UBi2 by measurement -> Néel temperature 183 K
Nd0.9Pr0.1CrO3 (Cr sublattice ordering, FC at 100 Oe) by measurement -> Néel temperature 227 K
Cr0.982Mn0.018 by measurement -> Néel temperature 523 K
V2O3 (approximate, first-order, coincides with metal-insulator transition) by measurement -> Néel temperature 155 K
Rb2Mn0.5Ni0.5F4 (I4/mmm, K2NiF4 type, approximate, smeared 3D ordering transition) by measurement -> Néel temperature 64 K
LaMnO3 (Pnma, perovskite) by measurement -> Néel temperature 140 K
PrBa2(Cu0.9Fe0.1)3O6.9 (powder, tetragonal, order of Cu(2) site) by measurement -> Néel temperature 325 K
UNiGa (P-62m, ZrNiAl type) by measurement -> Néel temperature 40 K
Dy0.93Y0.07 (P63/mmc, polycrystal, hexagonal, approximate, paramagnetic to spiral antiferromagnetic, zero field) by measurement -> Néel temperature 170 K
Co2PO4F by measurement -> Néel temperature 14 K
Sr3Mn2O7 (I4/mmm, powder, n=2 Ruddlesden-Popper) by measurement -> Néel temperature 160 K
EuSe (Fm-3m, rock salt) by measurement -> Néel temperature 4.3 K
YbVO3 (distorted perovskite, V sublattice, onset of weak ferromagnetism) by measurement -> Néel temperature 94 K
RbFeF3 (perovskite, approximate) by measurement -> Néel temperature 100 K
FeI2 (CdI2 type) by measurement -> Néel temperature 10 K
TbMo6S8 (Chevrel) by measurement -> Néel temperature 1.1 K
NiF2 (canted antiferromagnet, weak ferromagnetic moment) by measurement -> Néel temperature 73 K
Mn0.5V0.5Te (P63/mmc, NiAs type) by measurement -> Néel temperature 220 K
Pd3Mn2 by measurement -> Néel temperature 593 K
CeAs (Fm-3m, NaCl type) by measurement -> Néel temperature 7.2 K
TbRhSi (Pnma, TiNiSi type, higher of two listed; another study reports ferromagnetism) by measurement -> Néel temperature 29 K
Mn0.1Cr0.9Sb by measurement -> Néel temperature 673 K
HoNi2B2C (first-order transition to commensurate antiferromagnetic state; incommensurate spiral order sets in at 6 K) by measurement -> Néel temperature 5.2 K
YCrO3 by measurement -> Néel temperature 142 K